Measured properties

In the laboratory, Zr (film, lowest reported thin-film value, 295 K) shows a resistivity of 41 μΩ cm. According to lab measurements, Cu0.2562Au0.7438 (293 K) has a resistivity of 10.86 μΩ cm. In the laboratory, Ru (293 K) shows a resistivity of 6.71 μΩ cm. In the laboratory, V3B2 shows a resistivity of 19 μΩ cm. In the laboratory, Ti (listed as dc conductivity, 298 K) shows a resistivity of 47.8 μΩ cm. According to lab measurements, Sn (I41/amd, β (white tin), 373 K) has a resistivity of 15.5 μΩ cm. In the laboratory, Pt0.494Cu0.506 (disordered solid solution) shows a resistivity of 88.4 μΩ cm. In the laboratory, Fe0.879Si0.121 (polycrystal, Fe-6.5 wt% Si, rapidly quenched ribbon) shows a resistivity of 82 μΩ cm. According to lab measurements, Rh (fcc, about 99.9% purity, 800 K) has a resistivity of 16 μΩ cm. In the laboratory, NbSi2 (along [10-10], 293 K) shows a resistivity of 39.15 μΩ cm. According to lab measurements, Sb (293 K) has a resistivity of 44 μΩ cm. According to lab measurements, Na0.057Pb0.943 (473 K) has a resistivity of 63.3 μΩ cm. In the laboratory, HfC (cubic, 293 K) shows a resistivity of 40 μΩ cm. In the laboratory, TiC (face centered cubic, 293 K) shows a resistivity of 60 μΩ cm. In the laboratory, Cu0.9Zn0.1 (annealed, 295 K) shows a resistivity of 3.8 μΩ cm. In the laboratory, Mg0.955Al0.045 (polycrystal, 300 K) shows a resistivity of 13.5 μΩ cm. According to lab measurements, Ni (1273 K) has a resistivity of 50 μΩ cm. According to lab measurements, WC (298 K) has a resistivity of 17 μΩ cm. According to lab measurements, MoSi2 (film, cosputtered alloy film) has a resistivity of 100 μΩ cm. According to lab measurements, Co3B (290 K) has a resistivity of 50 μΩ cm. In the laboratory, Pb (film, electrodeposited from fluoborate bath, 298 K) shows a resistivity of 22.9 μΩ cm. According to lab measurements, Ru (ideal, residual resistivity subtracted, 160 K) has a resistivity of 3.1 μΩ cm. In the laboratory, Gd (hexagonal, 298 K) shows a resistivity of 134 μΩ cm. In the laboratory, Al84Mn16 (icosahedral, rapidly quenched, 298 K) shows a resistivity of 170 μΩ cm.